The band gap of Ca5Ga2Sb6 is 0.43 eV. For RbCaF3, the band gap is 10.9 eV.